Reported measurements

Measurements on Mg(UO2)2Si2O7(H2O)6 (sklodowskite) yield a density of 3.54 g/cm³.